In the laboratory, Tl2Se (298.15 K) shows a standard entropy of 175 J/(mol K).